Si0.91H0.09 (amorphous, film, at 2480 nm, a-Si:H, glow discharge, 9 at.% H, approximate) | experimental | refractive index 3.5
CaSO4(H2O)2 (C2/c, at 589 nm, gypsum, greatest principal value) | experimental | refractive index 1.5
SiO2 (at 198 nm, quartz, along c, 296 K) | experimental | refractive index 1.7
SiO2 (amorphous, at 632.8 nm, bulk) | experimental | refractive index 1.5
ZnSe (at 1000 nm, 298 K) | experimental | refractive index 2.5
Ni2SiO4 (at 589 nm, orthorhombic, least principal value) | experimental | refractive index 2
Na0.2Ca0.8Al1.8Si2.2O8 (at 589 nm, low plagioclase (bytownite), greatest principal value) | experimental | refractive index 1.6
SrTiO3 (at 404.657 nm) | experimental | refractive index 2.6
Ag3SbS3 (at 589 nm, pyrargyrite, along c) | experimental | refractive index 2.9
K2Cu3(SO4)3O (P21/c, at 589 nm, fedotovite, greatest principal value) | experimental | refractive index 1.6
LaAlO3 (at 611 nm) | experimental | refractive index 2
Cu2(UO2)2V2O8(OH)2(H2O)6 (P21/c, at 589 nm, sengierite, least principal value) | experimental | refractive index 1.8
Al2O3 (at 2000 nm) | experimental | refractive index 1.8
K3NaFeCl6 | experimental | refractive index 1.6
Mg7(PO4)2(OH)8 (P21/c, at 589 nm, raadeite, middle principal value) | experimental | refractive index 1.6
ZnFe2(SO4)4(H2O)14 (P-1, at 589 nm, lishizhenite, middle principal value) | experimental | refractive index 1.6
BeSO4(H2O)4 (I-4c2, at 589 nm, tetragonal H4_3, along c) | experimental | refractive index 1.4
KTaO3 (at 633 nm, cubic, 47 K) | experimental | refractive index 2.2
Al2O3 (R-3c, at 1000 nm, sapphire, along c) | experimental | refractive index 1.8
ZnO (P63mc, at 589 nm, zincite, least principal value) | experimental | refractive index 2
Fe3(PO4)2(H2O)8 (at 589 nm, vivianite) | experimental | refractive index 1.6
Si (at photon energy near the band gap, 300 K) | experimental | refractive index 3.5
SiO2 (amorphous, at 486 nm, fused silica) | experimental | refractive index 1.5
PbTiO3 (ceramic, at 633 nm) | experimental | refractive index 2.7